By experiment, one obtains for Ta a work function of 4.22 eV.
Measurements on La0.5Y0.5B6 (polycrystal, effective, extrapolated to 0 K from 1625-1910 K) yield a work function of 3.64 eV.
By experiment, one obtains for BaB6 (effective Richardson value with fitted prefactor A) a work function of 3.45 eV.
By experiment, one obtains for Mg (P63/mmc, hcp (A3)) a work function of 3.46 eV.
Measurements on ScB2 (Richardson constant 4.6) yield a work function of 2.9 eV.
By experiment, one obtains for Cu a work function of 4.7 eV.
Measurements on W ((114) face) yield a work function of 4.4 eV.
Measurements on W (bcc) yield a work function of 4.5 eV.
Measurements on Zr yield a work function of 3.96 eV.
Measurements on SrTiO3 ((100) face, polished and annealed) yield a work function of 3.2 eV.
Measurements on Cu yield a work function of 4.47 eV.
Measurements on LaB6 (film, Richardson plot value, vapor-deposited coating on Ta, 1250 to 1430 K) yield a work function of 2.61 eV.
By experiment, one obtains for W ((112) face, bcc, mean of 3 values) a work function of 4.8 eV.
By experiment, one obtains for Ni ((100) face) a work function of 4.75 eV.
By experiment, one obtains for V a work function of 4.13 eV.
By experiment, one obtains for Pb a work function of 4.17 eV.